Experimental results

Task: give the experimental result for Nb3Os (Pm-3n, A15).
Answer: superconducting temperature 1.05 K